{"formula": "CaMg(CO3)2 (R-3, dolomite)", "source": "measured", "longitudinal speed of sound [km/s]": 7.11}
{"formula": "CaMgSi2O6 (diopside)", "source": "measured", "longitudinal speed of sound [km/s]": 7.8}
{"formula": "MgO (Fm-3m, rock salt, Hill average of single-crystal elastic constants, 300 K)", "source": "measured", "longitudinal speed of sound [km/s]": 9.707}
{"formula": "Be (along c, 293 K)", "source": "measured", "longitudinal speed of sound [km/s]": 13.41}
{"formula": "W (isotropic material)", "source": "measured", "longitudinal speed of sound [km/s]": 5.2}
{"formula": "Mg0.807Fe0.193SiO3 (orthopyroxene (bronzite), natural mineral, isotropic average)", "source": "measured", "longitudinal speed of sound [km/s]": 7.78}
{"formula": "SiC", "source": "measured", "longitudinal speed of sound [km/s]": 13.06}
{"formula": "Mn1.65Fe1.305Mg0.006Ca0.039Al2Si3O12 (Ia-3d, polycrystal, garnet, Hill average from single-crystal data)", "source": "measured", "longitudinal speed of sound [km/s]": 8.47}
{"formula": "Pd77.5Ag6Si16.5 (amorphous, 298 K)", "source": "measured", "longitudinal speed of sound [km/s]": 4.43}
{"formula": "Be2B (ceramic, contains BeO and BeB2 impurities, some porosity)", "source": "measured", "longitudinal speed of sound [km/s]": 12.7}
{"formula": "Al5.1Li3Cu (icosahedral quasicrystal, along fivefold axis, 298 K)", "source": "measured", "longitudinal speed of sound [km/s]": 6.5}
{"formula": "SiO2 (amorphous, fused silica)", "source": "measured", "longitudinal speed of sound [km/s]": 5.95}